Values from experiment

When MgO (298 K) is measured, the linear thermal expansion coefficient is 10 10⁻⁶/K.
Researchers measured LiGaO2 (orthorhombic, along a) and found that its linear thermal expansion coefficient is 6 10⁻⁶/K.
Researchers measured U (α, along b) and found that its linear thermal expansion coefficient is 0.65 10⁻⁶/K.
When RbI (200 K) is measured, the linear thermal expansion coefficient is 38 10⁻⁶/K.